By experiment, one obtains for SrBi4Ti4O15 (Aurivillius) a ferroelectric Curie temperature of 520 °C.

By experiment, one obtains for BaTiO3 (perovskite, at 1 atm) a ferroelectric Curie temperature of 120 °C.

By experiment, one obtains for LiKSr4Nb10O30 (tungsten bronze type) a ferroelectric Curie temperature of 145 °C.

By experiment, one obtains for Na(NH4)(SeO4)(H2O)2 a ferroelectric Curie temperature of -97 °C.

Measurements on Pb(Yb0.5Nb0.5)0.6Ti0.4O3 yield a ferroelectric Curie temperature of 270 °C.

Measurements on PbNb2O6 (ceramic, about 96% dense) yield a ferroelectric Curie temperature of 540 °C.

Measurements on Ba0.82Sr0.03Ca0.15Zr0.1Ti0.9O3 (ceramic) yield a ferroelectric Curie temperature of 84 °C.

By experiment, one obtains for H2(UO2)2(AsO4)2(H2O)8 (transition to antiferroelectric phase II) a ferroelectric Curie temperature of -20 °C.

Measurements on KNO3 yield a ferroelectric Curie temperature of 120 °C.

Measurements on PbBi5Ti4FeO18 (approximate) yield a ferroelectric Curie temperature of 550 °C.

By experiment, one obtains for Bi4Ti2.98V0.02O12 (ceramic, bismuth layer-structured, m=3) a ferroelectric Curie temperature of 679 °C.

Measurements on Bi4Ti3O12 (approximate value) yield a ferroelectric Curie temperature of 675 °C.